Experimental results

By experiment, one obtains for Rh (296 K) a unit cell of a = 3.803 Å.

Measurements on MoC (α, fcc) yield a unit cell of a = 4.27 Å.

By experiment, one obtains for HoB17CN (trigonal) a unit cell of a = 5.586 Å, c = 10.827 Å.

Measurements on YbFeMnO4 (R-3m, (1,1)-type) yield a unit cell of c = 25.59 Å.

Measurements on NaLu9(SiO4)6O2 (P63/m, powder, apatite) yield a unit cell of a = 9.29 Å, c = 6.635 Å.

Measurements on LiInTe2 (I-42d, tetragonal) yield a unit cell of a = 6.419 Å, c = 12.486 Å.

By experiment, one obtains for (NH4)3Sc(SO4)3 (powder, monoclinic) a unit cell of a = 11.588 Å, b = 15.422 Å, c = 13.184 Å.

By experiment, one obtains for In (tetragonal, face-centred tetragonal cell) a unit cell of a = 4.594 Å, c = 4.951 Å.

By experiment, one obtains for Ho (P63/mmc, hcp, 293 K) a unit cell of a = 3.576 Å, c = 5.617 Å.

Measurements on Cr yield a unit cell of a = 2.88 Å.

Measurements on BaCO3 (witherite) yield a unit cell of a = 5.31 Å, b = 8.83 Å.

By experiment, one obtains for Na2MnGe2Se6 (tetragonal, 153 K) a unit cell of a = 7.772 Å, c = 19.077 Å.

Measurements on CsF (Fm-3m, NaCl structure, 298 K) yield a unit cell of a = 6.014 Å.

By experiment, one obtains for RbClO3 (R3m, KBrO3 type) a unit cell of a = 6.092 Å, c = 8.173 Å.

Measurements on (NH4)2Pt(SCN)6 (K2Pt(SCN)6 type) yield a unit cell of a = 6.77 Å, c = 10.45 Å.

Measurements on NaTiSe2 yield a unit cell of a = 3.695 Å.

Measurements on Ba6(ClO2)2(NO3)10(H2O)12 (F-43c, cubic) yield a unit cell of a = 26.46 Å.

Measurements on Fe2(SO4)3(H2O)9 (paracoquimbite, hexagonal axes) yield a unit cell of a = 10.92 Å, c = 51.25 Å.

Measurements on Os (292 K) yield a unit cell of a = 2.734 Å.

By experiment, one obtains for ThB4 (P4/mbm, ThB4 type) a unit cell of a = 7.256 Å, c = 4.113 Å.

By experiment, one obtains for H2 (hexagonal, 2 K) a unit cell of a = 3.75 Å, c = 6.12 Å.

By experiment, one obtains for PrCd3 (Fm-3m, BiF3 (D0_3) type, structure type presumed) a unit cell of a = 7.2 Å.

Measurements on Nb2O5 (δ, hexagonal) yield a unit cell of a = 3.607 Å, c = 3.925 Å.

By experiment, one obtains for Cu10Bi12S23 (cuprobismutite) a unit cell of a = 17.628 Å, b = 3.911 Å, c = 15.19 Å.